Reported measurements

According to lab measurements, B4C (approximate) has a Knoop hardness of 2800 kgf/mm².

In the laboratory, KBr (rocksalt) shows a Knoop hardness of 7 kgf/mm².

In the laboratory, B4C (100 g load, approximate) shows a Knoop hardness of 2800 kgf/mm².

In the laboratory, CdTe (polycrystal, hot-pressed, 298 K) shows a Knoop hardness of 45 kgf/mm².

According to lab measurements, ZrO2 (monoclinic) has a Knoop hardness of 1000 kgf/mm².

According to lab measurements, Y2O3 (ceramic, cubic) has a Knoop hardness of 720 kgf/mm².

According to lab measurements, Ge ((110) face, 25 g load) has a Knoop hardness of 780 kgf/mm².

In the laboratory, Mo (bcc, 100 g load) shows a Knoop hardness of 220 kgf/mm².